Laboratory data

Experiments find that TlSb5S8 (parapierrotite, synthetic) has a unit cell of a = 8.1 Å, b = 19.42 Å, c = 9.06 Å.

Experiment gives NaBeAs (P63/mmc, Ni2In type) a unit cell of a = 3.82 Å, c = 8.95 Å.

Experiment gives FeBr2 (P-3m1, CdI2 type (C6)) a unit cell of a = 3.75 Å, c = 6.18 Å.

Experiments find that PtSe2 (P-3m1, CdI2 type, 776 K) has a unit cell of a = 3.74 Å, c = 5.12 Å.

Experiments find that CaGe4O9 (hexagonal) has a unit cell of a = 11.12 Å, c = 4.73 Å.

Experiment gives SmNi2.67Sn5.44 (Im-3, GdNi2.67Sn5.44 type) a unit cell of a = 11.87 Å.

Experiments find that Po (Pm-3m, simple cubic) has a unit cell of a = 3.35 Å.

Experiment gives CuInSe2 (tetragonal) a unit cell of a = 5.78 Å, c = 11.62 Å.

Experiments find that PtSn2 (Fm-3m, fluorite type) has a unit cell of a = 6.41 Å.

Experiments find that Fe2O3 (γ, tetragonal vacancy superlattice, c/a = 3) has a unit cell of a = 8.33 Å.

Experiments find that Zn1.2Mn1.6Sn0.2O4 (I41/amd, hausmannite type, tetragonal, body-centred tetragonal cell) has a unit cell of a = 5.79 Å, c = 9.12 Å.

Experiments find that K4Zr2Si6O18(H2O)2 (kostylevite) has a unit cell of a = 13.17 Å, b = 11.73 Å, c = 6.56 Å.

Experiment gives Co64V15Si9Al12 (I4/mmm, powder, D0_22, 298 K) a unit cell of a = 3.83 Å, c = 6.28 Å.

Experiment gives La1.85Ca0.15CuO4 (tetragonal, nominal O4, 298 K) a unit cell of a = 3.78 Å, c = 13.17 Å.

Experiment gives Mn2U (cF24) a unit cell of a = 7.16 Å.

Experiments find that Cs3BP2 (monoclinic) has a unit cell of a = 9.83 Å, b = 9.67 Å, c = 9.86 Å.

Experiment gives Br (orthorhombic) a unit cell of a = 6.67 Å, b = 8.72 Å, c = 4.48 Å.

Experiments find that KNbO3 (orthorhombic (mm2)) has a unit cell of a = 5.69 Å, b = 3.97 Å, c = 5.73 Å.

Experiments find that FeS2 (Pa-3, pyrite) has a unit cell of a = 5.4 Å.

Experiment gives TlBr (Pm-3m, CsCl type) a unit cell of a = 3.99 Å.

Experiments find that Zn2TiO4 (P4122, ceramic, tetragonal 1:1 ordered spinel, slowly cooled; axes of pseudocubic spinel cell, not primitive cell) has a unit cell of a = 8.49 Å, c = 8.42 Å.

Experiment gives Cd1.0Pb9.0(PO4)6(OH)2 (P63/m, apatite) a unit cell of a = 9.81 Å, c = 7.33 Å.

Experiments find that Na2Mn2Fe(VO4)3 (alluaudite type) has a unit cell of a = 11.99 Å, b = 12.95 Å, c = 6.85 Å.

Experiments find that Dy (α', orthorhombic, 86 K) has a unit cell of a = 3.6 Å, b = 6.18 Å, c = 5.68 Å.